Measured properties

- Sc4Ni29B10 (I41/amd, 298 K): unit cell (experimental) a = 7.686 Å
- Ti2S3 (R-3m, 12-layer polytype): unit cell (experimental) a = 3.42 Å
- Li2MnO3 (monoclinic): unit cell (experimental) a = 4.926 Å, b = 8.525 Å, c = 9.628 Å
- K2S2O5 (monoclinic): unit cell (experimental) a = 6.964 Å, b = 6.202 Å, c = 7.565 Å
- Sn10In14P22I8 (Pm-3n, type I clathrate): unit cell (experimental) a = 11.045 Å
- ZrNiH2.98 (CrB type): unit cell (experimental) a = 3.53 Å, b = 10.48 Å, c = 4.3 Å
- LiInSn (cubic): unit cell (experimental) a = 6.676 Å
- DyCo2B2 (I4/mmm, 298 K): unit cell (experimental) c = 9.331 Å
- Na2Mg(SO4)2(H2O)5 (konyaite): unit cell (experimental) a = 5.784 Å, b = 24.026 Å, c = 8.066 Å
- AlCl3 (AlCl3 type): unit cell (experimental) a = 5.921 Å
- B4H10 (monoclinic, 123 K): unit cell (experimental) a = 8.68 Å, b = 10.14 Å, c = 5.78 Å
- Ca2SiO3Cl2 (β): unit cell (experimental) a = 12.56 Å, b = 15.66 Å, c = 7.72 Å
- KAl11O17 (P63/mmc, β-alumina, ion-exchanged from Na β-alumina with about 25% excess soda): unit cell (experimental) a = 5.596 Å, c = 22.729 Å
- ZnO (P63mc, wurtzite): unit cell (experimental) a = 3.2 Å, c = 5.2 Å
- PtCu (Fm-3m, A1): unit cell (experimental) a = 3.777 Å
- Fe4(PO4)3(OH)3(H2O)12 (cacoxenite): unit cell (experimental) c = 10.5 Å
- TbCo4B (P6/mmm, CeCo4B type, 298 K): unit cell (experimental) a = 4.995 Å
- Mn0.5V0.5Te (P63/mmc, NiAs type): unit cell (experimental) a = 4.114 Å, c = 6.381 Å
- NdOBr (P4/nmm, PbFCl type): unit cell (experimental) a = 4.024 Å
- Cu3Sn (high-temperature phase): unit cell (experimental) a = 6.118 Å
- ThSe2 (PbCl2 type): unit cell (experimental) a = 4.42 Å, b = 7.61 Å, c = 9.064 Å
- NaF (Fm-3m, rock salt): unit cell (experimental) a = 4.64 Å
- U3O8 (orthorhombic): unit cell (experimental) c = 4.138 Å
- Mg(NH3)6(ClO4)2 (Fm-3m, K2PtCl6 type): unit cell (experimental) a = 11.53 Å
- Fe (bcc): unit cell (experimental) a = 2.87 Å
- YBa2Cu3O7.3 (P4/mmm, ceramic, tetragonal, tentative oxygen content, small BaCO3 impurity, 298 K): unit cell (experimental) a = 3.866 Å, c = 11.601 Å
- ZrW1.6Mo0.4O8 (orthorhombic): unit cell (experimental) a = 5.917 Å, b = 7.273 Å, c = 9.148 Å
- Eu2O3 (Ia-3, cubic, 298 K): unit cell (experimental) a = 10.85 Å
- NiSi3P4 (I-42m): unit cell (experimental) a = 5.16 Å, c = 10.35 Å
- Ni2Si (δ, C23 (PbCl2 type), Pmnb setting): unit cell (experimental) a = 3.73 Å, b = 4.99 Å, c = 7.03 Å
- CoZrF6 (R-3, powder, LiSbF6 type, 50 K): unit cell (experimental) a = 5.466 Å, c = 13.982 Å
- Gd2Fe17C2.5 (R-3m, Th2Zn17 type, C content approximate, 298 K): unit cell (experimental) a = 8.7 Å, c = 12.61 Å